Measured properties

[experimental] AgCl (Fm-3m, at 589 nm, chlorargyrite): refractive index = 2.07
[experimental] Mg2P2O7 (at 589 nm, greatest principal value): refractive index = 1.615
[experimental] SiO2 (amorphous, film, thermally grown on Si at 1100 °C): refractive index = 1.462
[experimental] Si (amorphous, at 826.6 nm): refractive index = 3.86
[experimental] LaF3 (long-wavelength electronic limit n_inf, extrapolated, along c): refractive index = 1.586
[experimental] Ge (Fd-3m, at 413.3 nm, diamond): refractive index = 4.082
[experimental] Zn (at 507.1 nm, along c): refractive index = 0.6395
[experimental] RbI (at 1550 nm): refractive index = 1.62